Values from experiment

compound	refractive index (experimental)
GeO2 (quartz-like, along c)	1.724
Be2BO3(OH) (at 589 nm, hambergite, greatest principal value)	1.628
Li2CO3 (at 589 nm, monoclinic, lower of two listed values)	1.43
BaZnF4 (at 1060 nm, least principal value)	1.499
AgCl (infrared window material)	1.98
CsH2AsO4 (at 694 nm, along c, 293 K)	1.54
AsS (at 545 nm, realgar, least principal value, 298 K)	2.584
SiO2 (amorphous, film, average over film preparations)	1.46
CrF3 (at 589 nm, in the basal plane)	1.568
SiO2 (at 589 nm, tridymite, orthorhombic, middle principal value)	1.469
GaP (at 1600 nm, 300 K)	3.04
Cu (film, at 2480 nm)	1.15
KH2PO4 (at 750 nm, tetragonal, in the basal plane)	1.503
Ca3ZrSi2O9 (P21/c, at 589 nm, baghdadite, natural, about 11% Ti on Zr site, least principal value)	1.652
PbTiO3 (n_infinity, electronic long-wavelength limit, in the basal plane)	2.52
AlO(OH) (amorphous, at 589 nm, made by heating Al(OH)3 at about 200 C)	1.565
SiO2 (amorphous, at 3 GHz, 295 K)	1.944
Al2SiO5 (P-1, at 589 nm, kyanite, least principal value)	1.712
SiO2 (at 589 nm, tridymite, mean over optical directions)	1.478
SiO2 (amorphous, at 656 nm, IR grade)	1.4566
BaTiO3 (at 600 nm, in the basal plane, 298 K)	2.44
AlSb (zincblende, 300 K)	3.4
CdTe	2.8
As40S40Se20 (amorphous, at 1550 nm)	2.55